Values from experiment

| formula | refractive index, experimental |
|---|---|
| ZrO2 (at 589 nm, baddeleyite, middle principal value) | 2.236 |
| SiO2 (at 588.997 nm, quartz, absolute index (relative to vacuum), in the basal plane, 133 K) | 1.5449 |
| KBr | 1.53 |
| VO2 (at 1550 nm, semiconducting (insulating) phase) | 3.24 |